Values from experiment

composition	bulk modulus (measured) [GPa]
Na (isothermal, 300 K)	6.17
Th	60
NaAlSiO4 (Pnma, calcium ferrite type)	220
CaHPO4(H2O)2	55
Fe3C (cementite, paramagnetic state, from equation-of-state fit)	190
Zn0.5Mn0.5Se	55
Ca0.68Na3.32Al3.51Si8.49O24(CO3)0.17Cl0.83 (scapolite, linear P-V fit)	60
Cu (fcc, 298 K)	135.3